CeIr₂Si₂ has no forbidden gap: it is a metal. What is the forbidden gap of UIr₂Zn₂₀? It has none, as it is a metal.